Experimental results

Experiment gives Ta (bcc) a Debye temperature of 260 K. Experiment gives Ni (Fm-3m, fcc, elastic) a Debye temperature of 446 K. Experiments find that Ba8Ni3Si43 (Pm-3n, clathrate type-I, resistivity) has a Debye temperature of 440 K. Experiment gives AlN (300 K) a Debye temperature of 988 K. Experiments find that NbC0.97 (Fm-3m, B1, disordered, calorimetric) has a Debye temperature of 465 K. Experiment gives Fe2O3 (low-temperature limit, calorimetric) a Debye temperature of 660 K. Experiments find that Ag (from Bloch-Gruneisen description of resistivity, resistivity) has a Debye temperature of 223 K. Experiments find that NaCl (from elastic constants at ordinary temperatures, elastic) has a Debye temperature of 305 K. Experiments find that RbCl (Fm-3m, NaCl structure, from Debye-Waller factors, diffraction, 298 K) has a Debye temperature of 161 K. Experiments find that Cs (from heat capacity near T = half theta, calorimetric) has a Debye temperature of 45 K. Experiment gives In (from low-temperature heat capacity, calorimetric) a Debye temperature of 108 K. Experiments find that C (Fd-3m, diamond, effective, at 0 K, calorimetric, 0 K) has a Debye temperature of 2220 K.